Researchers measured PuZn2 (Fd-3m, Cu2Mg type, Pu-rich) and found that its unit cell is a = 7.76 Å.

Researchers measured NH4Cr(SO4)2 (H3_2) and found that its unit cell is a = 4.79 Å, c = 8.39 Å.

When CoAsS (F1) is measured, the unit cell is a = 5.56 Å.

Researchers measured Bi2Sr2Ca2Cu3O10 (Bi2223, orthorhombic, approximate) and found that its unit cell is a = 5.4 Å, b = 5.4 Å, c = 37 Å.

When Ca4MgB12As2O28(H2O)18 (teruggite) is measured, the unit cell is a = 15.68 Å, b = 19.9 Å, c = 6.25 Å.

When ThPbO3 (perovskite, distorted perovskite, multiple cell) is measured, the unit cell is a = 8.95 Å, b = 8.95 Å, c = 8.95 Å.

Researchers measured Ca2B6O11(H2O)5 (colemanite, monoclinic) and found that its unit cell is a = 8.743 Å, b = 11.264 Å, c = 6.102 Å.

Researchers measured CaNd0.5Nb0.5O3 (monoclinic perovskite) and found that its unit cell is a = 4.05 Å, b = 4.05 Å, c = 4.05 Å.

Researchers measured PrMn2 (P63/mmc, MgZn2 type (C14)) and found that its unit cell is a = 5.61 Å, c = 9.16 Å.

When Sr10(PO4)6F2 (hexagonal) is measured, the unit cell is a = 9.72 Å, c = 7.289 Å.

When CaMg3(PO4)2(OH)2 (thadeuite) is measured, the unit cell is a = 6.412 Å, b = 13.563 Å, c = 8.545 Å.

When Li3NbSe3 is measured, the unit cell is a = 17 Å, b = 3.48 Å, c = 11.5 Å.

Researchers measured Na2ZrO3 (monoclinic Li2SnO3 type) and found that its unit cell is a = 5.6 Å, b = 9.7 Å.

When Na2Ca2(H2O)8Al6Si9O30 (mesolite) is measured, the unit cell is a = 18.405 Å, b = 56.655 Å, c = 6.544 Å.

When Ga2S3 (P63mc, β, wurtzite type, disordered) is measured, the unit cell is a = 3.685 Å.

Researchers measured Sm(NO3)3(H2O)6 and found that its unit cell is a = 9.205 Å, b = 11.65 Å, c = 6.775 Å.

When Fe2P4O12(H2O)8 is measured, the unit cell is a = 8.643 Å, b = 7.175 Å, c = 7.114 Å.

When Na0.873K0.027Ba0.1Nb0.855Sb0.045Ti0.1O3 (ceramic, tetragonal, 298 K) is measured, the unit cell is a = 3.929 Å, c = 3.939 Å.

When YbV2Al20 (Fd-3m, powder, CeCr2Al20 type) is measured, the unit cell is a = 14.533 Å.

When Mn (Fm-3m, γ, phase stable above 1360 K) is measured, the unit cell is a = 3.863 Å.

When LiBr (Fm-3m, powder, rock-salt) is measured, the unit cell is a = 5.5 Å.

Researchers measured K2NiF4 (powder, tetragonal) and found that its unit cell is a = 4.006 Å, c = 13.076 Å.

When Pb2(UO2)(AsO4)2 (hallimondite) is measured, the unit cell is a = 7.123 Å, b = 10.469 Å, c = 6.844 Å.

When Hg3O2SO4 (P3121) is measured, the unit cell is a = 7.03 Å, c = 9.98 Å.

Researchers measured Cu3PS4 (powder, orthorhombic) and found that its unit cell is a = 7.281 Å, b = 6.294 Å, c = 6.066 Å.

When CaI2(H2O)6 (P-31m) is measured, the unit cell is a = 8.4 Å, c = 4.25 Å.

When CuMn0.96Al0.04O2 (powder, crednerite) is measured, the unit cell is a = 5.537 Å.

Researchers measured Bi2Sr1.5Ca1.5Cu2O8.22 (orthorhombic) and found that its unit cell is b = 5.404 Å.

When Ti0.258Fe0.242Al0.500 (298 K) is measured, the unit cell is a = 11.99 Å.

Researchers measured Ac (α, fcc) and found that its unit cell is a = 5.311 Å.

When Yb (P63/mmc, α (hcp), low-temperature phase, below -3 C) is measured, the unit cell is a = 3.88 Å, c = 6.386 Å.

Researchers measured Ba2Al4Si6O20(H2O)8 (P-421m, edingtonite, tetragonal) and found that its unit cell is a = 9.58 Å, c = 6.52 Å.